## Mg0.29Mn2O4(H2O)1.7 (powder, birnessite, subcell)
Lab-measured results
monoclinic angle β: 96.65 °

## Rb4Ag4Sn2(P2Se6)3 (monoclinic, 148 K)
Lab-measured results
monoclinic angle β: 94.31 °

## Al(OH)3 (gibbsite, 298 K)
Lab-measured results
monoclinic angle β: 94.57 °

## MgWO4 (MgWO4 type)
Lab-measured results
monoclinic angle β: 89.7 °

## CaSO4(H2O)2 (gypsum, I2/a cell)
Lab-measured results
monoclinic angle β: 118.43 °

## Ca3Ga2N4 (α, monoclinic)
Lab-measured results
monoclinic angle β: 91.194 °

## Al3Cu4 (ζ2)
Lab-measured results
monoclinic angle β: 90.63 °

## ZrTe3 (ZrSe3 type, variant B)
Lab-measured results
monoclinic angle β: 97.82 °

## CoP2 (monoclinic)
Lab-measured results
monoclinic angle β: 116.82 °

## FePO4(H2O)2 (monoclinic P21/n)
Lab-measured results
monoclinic angle β: 90.16 °

## LaNbO4 (powder, monoclinic)
Lab-measured results
monoclinic angle β: 94.082 °

## CuAg2(PO3)4
Lab-measured results
monoclinic angle β: 95.52 °